Laboratory data

Researchers measured Li8Zr3Si5O20 and found that its melting point is 1154 °C. When Al6Si2O13 (mullite, congruent, metastable, single-phase mullite without alumina nuclei, approximate) is measured, the melting point is 1890 °C. When Au2Bi (maldonite) is measured, the melting point is 373 °C. Researchers measured SiB6 (orthorhombic) and found that its melting point is 1947 °C. When Na2S2O3(H2O)5 (incongruent (peritectic)) is measured, the melting point is 48 °C. Researchers measured Tl2SiSe3 (congruent) and found that its melting point is 560 °C. When FeCl2 is measured, the melting point is 676 °C. Researchers measured TiCl4 and found that its melting point is -24.8 °C. Researchers measured Cu2Sn3S7 (congruent, approximate) and found that its melting point is 803 °C. Researchers measured Al2O3 (sapphire, Ti-doped) and found that its melting point is 2040 °C. Researchers measured HgTlS2 (tetragonal, approximate; compound not found in later study) and found that its melting point is 325 °C. When MgFe2O4 (spinel) is measured, the melting point is 1780 °C. Researchers measured Pt0.892Rh0.108 and found that its melting point is 1810 °C. Researchers measured Te (silver-white form) and found that its melting point is 450 °C. When NiBe is measured, the melting point is 1472 °C. Researchers measured C3O2 and found that its melting point is -111.3 °C.